Energy gap
- ZnGa2Te4: 1.35 eV
- ZnDy2S4: 3.1 eV